HgI2 (red, 298.15 K) was studied experimentally, and its formation enthalpy equals -105 kJ/mol.
As measured, RuSe2 (Pa-3, pyrite type, 298 K) is found to have a formation enthalpy of -161.5 kJ/mol.
AgCN (298.16 K) was studied experimentally, and its formation enthalpy equals 146.2 kJ/mol.
As measured, Ni3N (298 K) is found to have a formation enthalpy of 0.85 kJ/mol.
As measured, CeO2 (298 K) is found to have a formation enthalpy of -1089 kJ/mol.
B (amorphous, 298 K) was studied experimentally, and its formation enthalpy equals 3.8 kJ/mol.
Yb2O3 was studied experimentally, and its formation enthalpy equals -1817.2 kJ/mol.
As measured, MnB2 (298 K) is found to have a formation enthalpy of -94.14 kJ/mol.
NaAl(SO4)2(H2O)12 (cubic, 298 K) was studied experimentally, and its formation enthalpy equals -5983 kJ/mol.
As measured, NbCl5 (monoclinic, 298 K) is found to have a formation enthalpy of -797 kJ/mol.
NbO2 (298 K) was studied experimentally, and its formation enthalpy equals -795.91 kJ/mol.
CaAl2Si2O8 (298 K) was studied experimentally, and its formation enthalpy equals -4223.7 kJ/mol.
ZrO2 (298 K) was studied experimentally, and its formation enthalpy equals -1100.3 kJ/mol.
Na2Si2O5 (298 K) was studied experimentally, and its formation enthalpy equals -2398 kJ/mol.
As measured, CaSO4 (soluble α, 298.15 K) is found to have a formation enthalpy of -1423.7 kJ/mol.
As measured, HfF4 (298 K) is found to have a formation enthalpy of -1931.8 kJ/mol.
As measured, Mg5Al2Si3O10(OH)8 (clinochlore, 298.15 K) is found to have a formation enthalpy of -8929.9 kJ/mol.
BaSn3 (relative to gray tin) was studied experimentally, and its formation enthalpy equals -189 kJ/mol.
CdS (α (hexagonal), 298 K) was studied experimentally, and its formation enthalpy equals -162 kJ/mol.
As measured, Ti2O3 (α-Ti2O3, 298 K) is found to have a formation enthalpy of -1520 kJ/mol.
As measured, Eu2(SeO4)3(H2O)8 (298.15 K) is found to have a formation enthalpy of -5235.2 kJ/mol.
As measured, TaC (298 K) is found to have a formation enthalpy of -144.63 kJ/mol.
As measured, Al(NO3)3(H2O)9 (298 K) is found to have a formation enthalpy of -3754 kJ/mol.
As measured, Ca2SiO4 (larnite, 298.15 K) is found to have a formation enthalpy of -2306.7 kJ/mol.